According to lab measurements, SiC (4H, acceptor, for Al, 300 K) has a defect level above the valence band of 183 meV.

In the laboratory, AlN (film, acceptor, thermal activation energy, heavily Mg-doped, for Mg) shows a defect level above the valence band of 630 meV.

According to lab measurements, GaN (film, acceptor, for Mg) has a defect level above the valence band of 173 meV.

In the laboratory, GaAs (acceptor binding energy, for Mg) shows a defect level above the valence band of 28 meV.

In the laboratory, SiC (P63mc, 4H, acceptor, cubic and hexagonal sites alike, for Al) shows a defect level above the valence band of 191 meV.

In the laboratory, Ge (acceptor, for Ga) shows a defect level above the valence band of 11.3 meV.

According to lab measurements, CdTe (single acceptor, approximate, for A-center (Cd vacancy-Cl on Te pair)) has a defect level above the valence band of 120 meV.

In the laboratory, Ge (acceptor, for In) shows a defect level above the valence band of 11.61 meV.

In the laboratory, GaAs (acceptor, Ga site, low temperature, for Be) shows a defect level above the valence band of 28 meV.

According to lab measurements, Ge (singly ionized double acceptor Be-, for Be) has a defect level above the valence band of 58.02 meV.

According to lab measurements, InAs (film, acceptor, InMnAs alloy film, lowered by acceptor concentration of 1.5e18 cm-3, for Mn) has a defect level above the valence band of 17 meV.

In the laboratory, CdTe (acceptor on Cd site, 1s3/2 ground state, for Ag) shows a defect level above the valence band of 107.5 meV.